CuI is a semiconductor. Its band gap is 3.0 eV. How wide is the band gap in NaCu₅S₃? It's approximately 0.49 eV. The band gap of Rb₄CuSb₂Cl₁₂ is around 0.9 eV. CuTa₂O₆ exhibits a band gap of around 2.4 eV. For Cu₂Ga₄Te₇, Eg = 1.04 eV. Cu₂MgSiS₄ possesses a band gap of 3.2 eV.